PuC is a metal, with no band gap.

Ti3AlC2 is a metallic conductor, and has no band gap.